Laboratory data

- As (A7, in the basal plane, 273 K): resistivity (measured) 24 μΩ cm
- Sm (295 K): resistivity (measured) 99.1 μΩ cm
- Fe5Co70Si15B10 (amorphous): resistivity (measured) 130 μΩ cm
- Ru (P63/mmc, polycrystal, hcp, 100 K): resistivity (measured) 1.36 μΩ cm
- Cu (polycrystal, 99.92% Cu, 0.04% O): resistivity (measured) 1.71 μΩ cm
- Co (1200 K): resistivity (measured) 69.11 μΩ cm
- Th (approximate, 295 K): resistivity (measured) 15 μΩ cm
- Mo (bcc, 293 K): resistivity (measured) 5.4 μΩ cm
- Os (cph, ideal resistivity, before heating to 1800 K, 273 K): resistivity (measured) 8.26 μΩ cm
- Pd (polycrystal, 78.2 K): resistivity (measured) 1.73 μΩ cm
- Au (bulk value): resistivity (measured) 2.35 μΩ cm
- Ag (residual resistivity subtracted, 150 K): resistivity (measured) 0.74 μΩ cm
- Mo (A2, 300 K): resistivity (measured) 5.78 μΩ cm
- Bi2Sr2CaCu2O8 (Tc 83 K, along a, 300 K): resistivity (measured) 310 μΩ cm
- In (tetragonal, 273 K): resistivity (measured) 8.4 μΩ cm
- Ag (electrodeposit, 293 K): resistivity (measured) 1.59 μΩ cm